compound	unit cell (experimental)
GaFeO3 (powder, orthorhombic)	c = 5.07 Å